Laboratory data

compound & method & melting point [°C] \\
\hline
Mo3Si (Pm-3n, cubic, incongruent) & experiment & 2050 \\
SbIS & experiment & 392 \\
PbBi4Se7 (incongruent) & experiment & 675 \\
LiHSO4 & experiment & 170 \\
InCl & experiment & 216 \\
SmI3 & experiment & 850 \\
Gd2(MoO4)3 & experiment & 1157 \\
B(OH)3 (sassolite) & experiment & 171 \\
HCl(H2O) (solid) & experiment & -15.35 \\
LuAlO3 (Pnma, perovskite, incongruent, Ce-doped) & experiment & 2050 \\
Cu2MnGeSe4 (incongruent) & experiment & 762 \\
Na3CrF6 (α) & experiment & 1140 \\
TaN (hexagonal) & experiment & 3093 \\
UAl2 (Fd-3m, MgCu2 type) & experiment & 1620 \\
ZrO2 (approximate) & experiment & 2690 \\
Na2Ca3Si6O16 (devitrite, incongruent, to CaSiO3 and liquid) & experiment & 1060 \\
MoOCl4 & experiment & 102 \\
Rb3Mn2Cl7 (incongruent) & experiment & 475 \\
Be (β) & experiment & 1287 \\
WC (hexagonal) & experiment & 2800 \\
K2ZnSiO4 & experiment & 1297 \\
SeO2 (sublimes at 315 C) & experiment & 340 \\
AsCl3 & experiment & -19 \\
HBr (solid) & experiment & -87 \\